Values from experiment

Sc (from low-temperature heat capacity, calorimetric) by measurement -> Debye temperature 360 K
Au (Bloch-Grüneisen fit, high-temperature value (theta/3 to theta), resistivity) by measurement -> Debye temperature 200 K